According to lab measurements, V5Si3 (tetragonal, 298 K) has a formation enthalpy of -115 kcal/mol.
According to lab measurements, KBH4 (298 K) has a formation enthalpy of -55.5 kcal/mol.
According to lab measurements, CuO (tenorite, 298 K) has a formation enthalpy of -37.1 kcal/mol.
In the laboratory, NaCa2Fe4Al3Si6O22(OH)2 (ferropargasite) shows a formation enthalpy of -2685.8 kcal/mol.